Experimental results

BaCe(CO3)2F (huanghoite, natural mineral, Ce about half of the rare earths) by measurement -> microindentation hardness 411 kgf/mm²